Measured properties

Researchers measured Li (Im-3m, bcc) and found that its Debye temperature is 400 K.
Researchers measured KF (cubic) and found that its Debye temperature is 336 K.